Reported measurements

[experimental] Cu1.8S (film, 2.8e+21 carriers per cm³): hole mobility = 0.51 cm²/(V s)
[experimental] Si (diamond structure, 298 K): hole mobility = 400 cm²/(V s)
[experimental] Cu2O (p-type, undoped, prepared by thermal oxidation): hole mobility = 75 cm²/(V s)
[experimental] In0.73Ga0.27As0.63P0.37 (film, 3.5e+19 carriers per cm³, p-type, Mg-doped LPE epilayer, 300 K): hole mobility = 185 cm²/(V s)